Measured properties

composition & method & unit cell \\
\hline
MnF2 (P42/mnm, rutile) & experiment & a = 4.88 Å \\
LaMnO3 (ceramic, orthorhombic perovskite, 298 K) & experiment & a = 5.72 Å, c = 5.53 Å \\
TiB (B27, orthorhombic, along a) & experiment & a = 6.12 Å \\
Cu2Te (P6/mmm, δ (hexagonal), phase stable 638-848 K) & experiment & a = 4.3 Å \\